| compound | longitudinal speed of sound [km/s], experimental |
|---|---|
| CaO (Fm-3m, rock salt, Hill average from single-crystal constants, 298 K) | 8.211 |
| SrTiO3 (Pm-3m, perovskite, cubic, Hill average of single-crystal constants, 298 K) | 8.029 |
| NH4H2PO4 (bulk (plate) velocity, 45° Z-cut) | 4.92 |
| Mg2SiO4 (Imma, polycrystal, β, 298 K) | 9.55 |
| PbMoO4 | 3.74 |
| CdS (hexagonal 6mm, piezoelectrically stiffened, along c) | 4.46 |
| FeAl2O4 (Fd-3m, spinel) | 8.674 |
| Pb5(GeO4)(VO4)2 (hexagonal, along [100], 293 K) | 3.11 |
| Ba6Gd2Al4O15 (ceramic, about 95% dense ceramic, 298 K) | 4.883 |
| NH4H2PO4 (-42m, along [100]) | 6.15 |
| Al2O3 (298 K) | 10.8 |
| B4C (ceramic, average over several tests) | 14.08 |
| Y3Al5O12 (garnet) | 8.6 |
| NH4H2PO4 | 6.15 |
| Nb (quasi-isotropic, 298 K) | 4.986 |
| CaMgSi2O6 (polycrystal, clinopyroxene) | 8.06 |
| SnO2 (P42/mnm, rutile) | 7.02 |
| KBr0.22I0.78 (Fm-3m, rock salt, Hill average of single-crystal constants, 300 K) | 2.599 |
| Si (Fd-3m, diamond, along [110]) | 9.13 |
| Na0.91Ca0.09Al1.09Si2.91O8 (plagioclase, along [100]) | 5.42 |
| Si (along [110], 298 K) | 9.175 |
| Ti (polycrystal, hcp, textured rolled and annealed plate) | 6.067 |
| KMnF3 (Pm-3m, cubic perovskite, Hill average of single-crystal elastic constants, 298 K) | 5.581 |
| K (along [100], 4 K) | 2.2 |